formula, source, unit cell
NbB (CrB type), experimental, c = 3.17 Å
"Cr3Ir (Pm-3n, A15)", experimental, a = 4.68 Å
"HoFeB4 (YCrB4 type, 298 K)", experimental, "a = 5.87 Å, b = 11.36 Å, c = 3.39 Å"
"FeMn2O4 (tetragonally distorted spinel, inversion parameter 0.33)", experimental, "a = 8.31 Å, c = 8.85 Å"
Na2ZrSi2O7 (triclinic), experimental, "a = 6.66 Å, b = 8.83 Å, c = 5.42 Å"
In2Br4, experimental, "a = 7.99 Å, b = 10.38 Å, c = 10.43 Å"
HgCr2Se4 (cubic), experimental, a = 10.75 Å
"Pb(UO2)2(PO4)2(H2O)2 (przhevalskite, tetragonal, synthetic material)", experimental, "a = 7.24 Å, c = 18.22 Å"
"Ti (Im-3m, bcc)", experimental, a = 3.32 Å
Ag8SbTe2S3 (benleonardite), experimental, "a = 6.6 Å, c = 12.73 Å"
Ge2Se6(N2H4)3(N2H5)4 (triclinic), experimental, "a = 6.6 Å, b = 9.38 Å, c = 9.74 Å"
"Ca2SiO4 (γ, olivine, Pbnm setting, 298 K)", experimental, "a = 5.09 Å, c = 6.78 Å"
"Nb3Al (Pm-3n, A15)", experimental, a = 5.19 Å
"Li2MoF6 (P42212, rutile-related)", experimental, a = 4.69 Å
"Na0.33Al1.67Mg0.33Si4O10(OH)2 (powder, montmorillonite)", experimental, "a = 5.18 Å, b = 9 Å"
"Li3Fe2(PO4)3 (α, monoclinic, c unique axis)", experimental, "a = 8.56 Å, b = 12.01 Å, c = 8.61 Å"